Experiment gives ErBa2Cu3O7 (ceramic, oxygen content 7-delta, delta not stated; 90% dense) a superconducting temperature of 92 K.
Experiments find that Sn3Th (Pm-3m, L1_2) has a superconducting temperature of 3.33 K.
Experiments find that HgBa2CaCu2O6 (Hg-1212, optimally doped, oxygen excess delta) has a superconducting temperature of 127 K.
Experiments find that YBa2Cu3O6.6 (orthorhombic, approximate, gettered anneal, uniform oxygen deficiency) has a superconducting temperature of 60 K.
Experiments find that PuRhGa5 (HoCoGa5 type) has a superconducting temperature of 9 K.
Experiments find that Nb (Im-3m, bcc, onset, unreacted cold-worked Nb in Nb3Al wire) has a superconducting temperature of 9 K.
Experiments find that Al has a superconducting temperature of 1.14 K.
Experiments find that Ba0.08Sr0.92TiO3 (reduced, n-type; approximate value) has a superconducting temperature of 0.45 K.
Experiments find that Tl2Ba2Ca2Cu3O10 (2-2-2-3, oxygen content nominal, not single-phase) has a superconducting temperature of 125 K.
Experiments find that HoBa2Cu3O7 (film, fully oxygenated O7-δ, 500 nm epitaxial film on LaAlO3) has a superconducting temperature of 92 K.
Experiments find that ThRu2 (Fd-3m, C15) has a superconducting temperature of 3.5 K.
Experiments find that HfB (cubic, extra diffraction lines present) has a superconducting temperature of 3.1 K.